Experiment gives Cu2ZnGeS4 (orthorhombic) a unit cell of a = 7.5 Å.

Experiments find that Th0.48La0.52O1.74 (Fm-3m, fluorite, limiting solid solution, anion vacancies) has a unit cell of a = 5.647 Å.

Experiment gives MoSi2 (I4/mmm, MoSi2 type) a unit cell of a = 3.203 Å, c = 7.855 Å.

Experiment gives BN (hexagonal (h-BN)) a unit cell of a = 2.504 Å, c = 6.661 Å.

Experiments find that Ni2GaBO5 (ludwigite type) has a unit cell of a = 9.2 Å, b = 12.154 Å, c = 2.986 Å.

Experiments find that CuHg2Ti (F-43m, ordered NaTl-type variant) has a unit cell of a = 6.155 Å.

Experiment gives CuLa3GeS7 (hexagonal) a unit cell of a = 10.294 Å.

Experiment gives PbFe6(SO4)4(OH)12 (plumbojarosite) a unit cell of c = 33.67 Å.

Experiments find that CuGaTe2 (I-42d, chalcopyrite) has a unit cell of a = 6.013 Å, c = 11.92 Å.

Experiment gives Rb2Ca2(SO4)3 (P213, langbeinite) a unit cell of a = 10.57 Å.

Experiments find that GdPd2P2 (I4/mmm, powder, ThCr2Si2 type) has a unit cell of a = 4.081 Å, c = 9.858 Å.

Experiments find that LuTi2Ga4 (I4/mmm, YbMo2Al4 type) has a unit cell of a = 6.662 Å, c = 5.484 Å.

Experiments find that Tl1.5Pb8As17.5S35 (sartorite, ninefold monoclinic superstructure cell) has a unit cell of a = 37.71 Å, b = 7.898 Å, c = 20.106 Å.

Experiment gives CdGd6Si2S14 (hexagonal) a unit cell of c = 5.635 Å.

Experiments find that PrCo4B (P6/mmm, CeCo4B type, 298 K) has a unit cell of a = 5.114 Å.

Experiments find that V0.5Ti0.4Zr0.1 (polycrystal, bcc, as cast) has a unit cell of a = 3.158 Å.

Experiments find that Lu (P63/mmc, hcp, along a) has a unit cell of a = 3.505 Å.

Experiment gives TiNi (Pm-3m, B2) a unit cell of a = 3.007 Å.

Experiments find that YBa2Cu4O8 has a unit cell of a = 3.84 Å, b = 3.87 Å, c = 27.2 Å.

Experiment gives Si (boron-doped, 5.2e19 cm-3) a unit cell of a = 5.428 Å.

Experiments find that SnS (undoped) has a unit cell of a = 11.18 Å, b = 3.982 Å, c = 4.329 Å.

Experiment gives Sr3NaIrO6 (R-3c, K4CdCl6 type) a unit cell of a = 9.638 Å, c = 11.585 Å.

Experiment gives P4S3 a unit cell of a = 10.597 Å, b = 13.671 Å, c = 9.66 Å.

Experiments find that LiH (Fm-3m, rock-salt, 6LiH isotopic composition, 413 K) has a unit cell of a = 4.101 Å.